Measured properties

composition, source, quadrupole splitting [mm/s]
"Be3Al2Si6O18 (P6/mcc, powder, beryl (emerald), dilute Fe3+ impurity at Be site, natural Goiás emerald, for Fe, 298 K)", experimental, 0.28
"Se0.98Te0.02 (hexagonal, Te in copolymeric chains, for Te)", experimental, 10
"MgC(Ni0.9Fe0.1)3 (MgCNi3 type, for Fe, 300 K)", experimental, 1.3
"Ti0.875Fe0.125O2 (P42/mnm, powder, rutile, Fe3+ doublet, mechanically alloyed TiO2 + Fe2O3, for Fe, 298 K)", experimental, 0.72
"Li0.5Fe0.05Ta0.95S2 (P-3m1, powder, 1T, doublet 2 of 2, high-spin Fe2+, for Fe, 298 K)", experimental, 1.3
"FeF2 (high-spin, for Fe, 77 K)", experimental, 2.9
"Dy2Fe23B3 (24d site, magnetically split, sample listed as amorphous, for Fe, 298 K)", experimental, 0.091
"FeSi2 (Cmce, beta, first doublet, for Fe, 298 K)", experimental, 0.41
"SnO2 (bulk sample, for Sn, 295 K)", experimental, 0.56
"AuBr3 (for Au, 4.2 K)", experimental, 1.3
"Ti0.975Fe0.025O2 (P42/mnm, powder, rutile, Fe2+ doublet, mechanically alloyed TiO2 + Fe2O3, for Fe, 298 K)", experimental, 2.1
"Sm3Fe24.0Cr5.0 (Fe site group 5 of 5, for Fe, 4.2 K)", experimental, 0.24